{"formula": "GaSb (293 K)", "source": "measured", "elastic constant C44 [GPa]": 43}